Experiment gives Au (298 K) a heat capacity of 26.6 J/(mol K). Experiments find that Mn (complex cubic, 298 K) has a heat capacity of 26.4 J/(mol K). Experiments find that SiO2 (298 K) has a heat capacity of 44.43 J/(mol K). Experiments find that BeCl2 (298 K) has a heat capacity of 64.85 J/(mol K). Experiments find that TiO2 (298 K) has a heat capacity of 56.7 J/(mol K). Experiment gives Se (mean over 0-100 C, 273 to 373 K) a heat capacity of 26.8 J/(mol K). Experiments find that Al2SiO5 (298 K) has a heat capacity of 122.8 J/(mol K). Experiments find that MgF2 (P42/mnm, sellaite, 298 K) has a heat capacity of 61.51 J/(mol K). Experiments find that Si (α) has a heat capacity of 19.7 J/(mol K). Experiments find that S (rhombic, 300 K) has a heat capacity of 23.5 J/(mol K). Experiment gives Fe (α, 298 K) a heat capacity of 25.09 J/(mol K). Experiment gives Au (300 K) a heat capacity of 25.35 J/(mol K). Experiments find that Ga (solid) has a heat capacity of 25.9 J/(mol K). Experiment gives Ir (291 to 373 K) a heat capacity of 26 J/(mol K). Experiments find that Mg (P63/mmc, hcp (A3), 298 K) has a heat capacity of 24.95 J/(mol K). Experiments find that Pt (298 K) has a heat capacity of 26.59 J/(mol K). Experiments find that TiB2 (P6/mmm, AlB2 type, 298 K) has a heat capacity of 44.28 J/(mol K). Experiments find that CaAl2Si2O8 (anorthite, 298 K) has a heat capacity of 211.1 J/(mol K). Experiment gives Na2HPO4(H2O)7 (298 K) a heat capacity of 438.4 J/(mol K). Experiments find that Zn (mean over the temperature range, 293 to 373 K) has a heat capacity of 25.5 J/(mol K). Experiments find that Na2SO4(H2O)10 has a heat capacity of 566 J/(mol K). Experiment gives Sc2O3 (298 K) a heat capacity of 94.2 J/(mol K). Experiment gives Cr3C2 (298.15 K) a heat capacity of 98.5 J/(mol K). Experiments find that ZnO (298.15 K) has a heat capacity of 41.09 J/(mol K).